Values from experiment

As measured, H2MoO4(H2O) (298 K) is found to have a formation enthalpy of -1387 kJ/mol.

CrO3 (298.15 K) was studied experimentally, and its formation enthalpy equals -589.5 kJ/mol.

As measured, C8Rb (from graphite and excess metal) is found to have a formation enthalpy of -48.5 kJ/mol.

As measured, Yb2(SeO3)3 (rounded evaluated value, 298.15 K) is found to have a formation enthalpy of -2780 kJ/mol.

As measured, Bi2Te3 (298 K) is found to have a formation enthalpy of -78.24 kJ/mol.

MnCl2 (scacchite, 298.15 K) was studied experimentally, and its formation enthalpy equals -481.3 kJ/mol.

Mn3(PO4)2(H2O)3 (298 K) was studied experimentally, and its formation enthalpy equals -3979 kJ/mol.

Sr2U3O11 (298 K) was studied experimentally, and its formation enthalpy equals -5243.7 kJ/mol.

HgCl2 (298 K) was studied experimentally, and its formation enthalpy equals -228.4 kJ/mol.

Fe2O3 (haematite, 298 K) was studied experimentally, and its formation enthalpy equals -824.2 kJ/mol.

SrC2 (tetragonal, 298.15 K) was studied experimentally, and its formation enthalpy equals -75 kJ/mol.

As measured, Ca(OH)2 (portlandite, 298.15 K) is found to have a formation enthalpy of -985.2 kJ/mol.

As measured, ZrBr4 (298.15 K) is found to have a formation enthalpy of -760.7 kJ/mol.

As measured, SrF2 (298 K) is found to have a formation enthalpy of -1214 kJ/mol.

KAlSiO4 (kalsilite, 298.15 K) was studied experimentally, and its formation enthalpy equals -2131.4 kJ/mol.

FeS2 (298 K) was studied experimentally, and its formation enthalpy equals -171.7 kJ/mol.